Experimental results

[lab-measured] Mn3Sn (hexagonal, non-collinear triangular): magnetic order = antiferromagnetic
[lab-measured] HoNi2B2C (commensurate at lowest temperature, incommensurate spiral near 5 K): magnetic order = antiferromagnetic
[lab-measured] HoMo6S8 (polycrystal, re-entrant superconductor): magnetic order = ferromagnetic
[lab-measured] Fe2P (hexagonal): magnetic order = ferromagnetic
[lab-measured] Ba(Fe0.77Ru0.23)2As2 (collinear, commensurate; coexists with superconductivity): magnetic order = antiferromagnetic
[lab-measured] MnGa2O4 (spinel): magnetic order = antiferromagnetic
[lab-measured] Fe11S12 (hexagonal pyrrhotite, stable state below gamma-transition): magnetic order = antiferromagnetic
[lab-measured] CaCu3Sn4O12 (A-site-ordered perovskite): magnetic order = ferromagnetic